[measured] Li3.4Ga0.2SiO4 (powder, Li4SiO4 type): monoclinic angle β = 89.795 °
[measured] NaCdIn2(PO4)3 (monoclinic): monoclinic angle β = 115.17 °
[measured] Al13Co4 (τ2-Al13Co4, primitive monoclinic): monoclinic angle β = 107.94 °
[measured] Tm3Cu4Sn4 (powder, monoclinic, C12/m1 cell setting, 295 K): monoclinic angle β = 115 °
[measured] Ba2Cd(SCN)6(H2O)7: monoclinic angle β = 109.02 °
[measured] AlPO4(H2O)2 (metavariscite, monoclinic, axis setting with a shortest): monoclinic angle β = 90.35 °
[measured] CaZn2(PO4)2(H2O)2 (parascholzite): monoclinic angle β = 95.4 °
[measured] SNBr0.25 (brominated (SN)x, annealed at 85 C, second crystal): monoclinic angle β = 109.5 °
[measured] ZnMoO4(H2O)2: monoclinic angle β = 90.57 °
[measured] K2Th(MoO4)3 (monoclinically distorted scheelite, cell with a 17.626 A): monoclinic angle β = 105.8 °
[measured] Y3Fe27.2Cr1.8H3.8 (powder): monoclinic angle β = 97.18 °
[measured] HfMo2O8 (powder, monoclinic (β)): monoclinic angle β = 122.37 °
[measured] PdP2 (I-centred cell setting (I2/a)): monoclinic angle β = 111.8 °
[measured] Zr(HPO4)2(H2O) (α-ZrP): monoclinic angle β = 111.5 °
[measured] Nd2(SO4)3(H2O)8 (298 K): monoclinic angle β = 102.1 °
[measured] Mn2(SeO3)3(H2O)3: monoclinic angle β = 92.74 °
[measured] RbGaGe3O8 (feldspar, disordered T-site cations): monoclinic angle β = 117.15 °
[measured] SrCdP2O7 (form I, alpha-Ca2P2O7 type): monoclinic angle β = 90.01 °
[measured] FeOOH (ε, manganite type): monoclinic angle β = 90 °
[measured] PdP2 (powder, monoclinic, C-centred cell setting): monoclinic angle β = 126.42 °
[measured] SrBiO3 (monoclinic): monoclinic angle β = 90.06 °
[measured] MoO3(H2O)0.5 (monoclinic): monoclinic angle β = 102.4 °
[measured] BaBi0.3Pb0.7O3 (ceramic, perovskite, pseudo-monoclinic cell, pseudo-monoclinic perovskite subcell, a = c, 293 K): monoclinic angle β = 90.23 °
[measured] ThTi2O6 (powder, brannerite): monoclinic angle β = 118.85 °